Laboratory data

[measured] LaS (fcc): bulk modulus = 83 GPa